Hg3Bi2S2Cl8 is a wide-gap material with a bandgap of 3.26 eV.

What is the bandgap of PdSSe? It is 0.65 eV.

How wide is the bandgap in FeS? It's around 0.1 eV.

PbGa4S7 possesses a bandgap of approximately 3.08 eV.

Rb3Ta2AsS11 is a semiconductor whose bandgap is around 2.21 eV.

With a bandgap of 3.49 eV, NaBa4Ge3S10Cl is a wide-gap material.